Reported measurements

SiC (P63mc, 6H, maximum, above 2500 C, for Ho) | experimental | solid solubility 6e+16 per cm³
Si (electrically active limit, from carrier concentration, for As, 1273 K) | experimental | solid solubility 3.7e+20 per cm³
GaAs (for S, 1173 K) | experimental | solid solubility 1.6e+18 per cm³
Ge (for Sb, 1073 K) | experimental | solid solubility 1.5e+19 per cm³
InAs (for S, 973 K) | experimental | solid solubility 1.6e+20 per cm³
SiC (for N, 2073 K) | experimental | solid solubility 8e+20 per cm³
SiC (maximum, high temperature (about 2400 C), for B) | experimental | solid solubility 2.5e+20 per cm³
Si (solid solubility limit, approximate, for B) | experimental | solid solubility 5e+20 per cm³
SiC (solubility limit, for Ti) | experimental | solid solubility 3.3e+17 per cm³
Si (at the melting point, for O, 1687 K) | experimental | solid solubility 2e+18 per cm³
Ge (maximum, for Zn, 1023 K) | experimental | solid solubility 2.5e+18 per cm³
Si (for B) | experimental | solid solubility 6e+20 per cm³
Ge (for Fe, 1073 K) | experimental | solid solubility 1e+15 per cm³
Si (for As) | experimental | solid solubility 1.8e+21 per cm³
Ge (maximum, for As, 1073 K) | experimental | solid solubility 8.1e+19 per cm³
Si (for As, 1473 K) | experimental | solid solubility 1.8e+21 per cm³
Si (for Ga, 1255 K) | experimental | solid solubility 2.6e+19 per cm³
Si (maximum, approximate, for O) | experimental | solid solubility 2e+18 per cm³
SiC (P63mc, 6H, at above 2500 C, for Li) | experimental | solid solubility 1.2e+18 per cm³
SiC (maximum, doped during sublimation growth, for Ge) | experimental | solid solubility 3e+20 per cm³
SiC (P63mc, 6H, at above 2500 C, for N) | experimental | solid solubility 6e+20 per cm³
SiC (solubility limit, for Ge) | experimental | solid solubility 3e+20 per cm³
Si (for C) | experimental | solid solubility 3.3e+17 per cm³
Si (maximum, for Mn) | experimental | solid solubility 2e+16 per cm³